Measured properties

As measured, BeCl2 is found to have a melting point of 405 °C.
InP (F-43m, zincblende) was studied experimentally, and its melting point equals 1060 °C.